By experiment, one obtains for K2ZrSi3O9 (wadeite) a unit cell of a = 6.893 Å, c = 10.172 Å.